Reported measurements

formula, source, Curie temperature [K]
U0.54Pt0.46, experimental, 29.8
Fe80P13C7 (amorphous), experimental, 568